compound, source, formation enthalpy [kJ/mol]
Al2O3, experimental, -1691
"CaSiO3 (α-wollastonite, α denotes the high-temperature form, 298 K)", experimental, -1631
TiAl, experimental, -75.32
SnO (tetragonal), experimental, -286
Cu2Se, experimental, -65.7
BaBr2 (298.15 K), experimental, -757.7
"OsO4 (yellow, 298 K)", experimental, -394.1
CuCl (298.15 K), experimental, -134.73
Tc2O7, experimental, -1114
MgSO4 (298 K), experimental, -1311
Pr6O11 (298 K), experimental, -5717.5
"Na2HPO4(H2O)12 (monoclinic, 298 K)", experimental, -5298
"TiO2 (P42/mnm, rutile, 298 K)", experimental, -945
P3N5 (298.15 K), experimental, -317
"MgSe (Fm-3m, rock salt, 298 K)", experimental, -292.88
FeO (298 K), experimental, -265
InBr3 (298 K), experimental, -429
Hg2(NO3)2(H2O)2 (monoclinic), experimental, -865.6
CdTe (298.15 K), experimental, -100.7
Na2S5 (298.15 K), experimental, -410
CoF3 (rhombic), experimental, -811
"C (diamond, 298 K)", experimental, 1.895
Pr2O3SeO2 (298.15 K), experimental, -2302.4
TiN (298 K), experimental, -336.07
"GaP (F-43m, zincblende, 298.15 K)", experimental, -100.4
"Pt(NH3)2Cl2 (trans isomer, 298 K)", experimental, -480.3
"Pt0.9Ni0.1 (solid solution from solid elements, 298 K)", experimental, -3.188
In2Se3 (298.15 K), experimental, -326.4
Cd3(SO4)3(H2O)8 (298 K), experimental, -5169
"LuCl3 (C2/m, monoclinic AlCl3 type, 298 K)", experimental, -986
"Ca(OH)2 (P-3m1, portlandite, 298 K)", experimental, -986
CrI2 (298 K), experimental, -159